Experimental results

[measured] SiC (ceramic, commercial sintered ceramic): Young's modulus = 450 GPa